Researchers measured TlBr and found that its activation energy of ionic conduction is 0.8531 eV.
When La9GdSi6O27 (P63/m, ceramic, apatite, total conductivity including grain boundaries, from sigma*T Arrhenius fit, for O) is measured, the activation energy of ionic conduction is 0.87 eV.
When Li3N (polycrystal, for Li, 288 to 473 K) is measured, the activation energy of ionic conduction is 0.26 eV.
When AgI (Im-3m, α, for Ag) is measured, the activation energy of ionic conduction is 0.03 eV.
Researchers measured Zr0.91Y0.18O2.09 (fluorite, 9 mol% Y2O3 in ZrO2, for O) and found that its activation energy of ionic conduction is 0.8 eV.
Researchers measured Ce0.9Gd0.1O1.95 (Fm-3m, fluorite, for O) and found that its activation energy of ionic conduction is 0.88 eV.
When CuCl (588 to 677 K) is measured, the activation energy of ionic conduction is 1.25 eV.
When NaCl (intrinsic, high-temperature region, for Na) is measured, the activation energy of ionic conduction is 1.8 eV.
Researchers measured LiNbO3 (approximate, impurity protons, as-grown or hydrated crystal, for H) and found that its activation energy of ionic conduction is 1.2 eV.
Researchers measured KCN (433 to 593 K) and found that its activation energy of ionic conduction is 0.93 eV.
Researchers measured Li6PS5Cl (polycrystal, solution-synthesised, heat-treated at 550 C, for Li) and found that its activation energy of ionic conduction is 0.27 eV.
Researchers measured La0.6Sr0.4Co0.8Cu0.2O3 (perovskite, oxygen-deficient (O3-delta), migration enthalpy, for O) and found that its activation energy of ionic conduction is 1.04 eV.
Researchers measured KAl2(AlSi3O10)(OH)2 (muscovite) and found that its activation energy of ionic conduction is 0.75 eV.
Researchers measured PbSO4 (powder, pressed powder, 898 to 1083 K) and found that its activation energy of ionic conduction is 1.56 eV.
Researchers measured Li6SrLa2Bi2O12 (garnet, for Li) and found that its activation energy of ionic conduction is 0.42 eV.
Researchers measured NaCl (548 to 698 K) and found that its activation energy of ionic conduction is 0.65 eV.